Experimental results

Na2B4O7(H2O)10 (borax, given as specific gravity) | measured | density 1.694 g/cm³